Measurements on Na2Co2(MoO4)3 (for Na, 453 to 786 K) yield an activation energy of ionic conduction of 1.2 eV.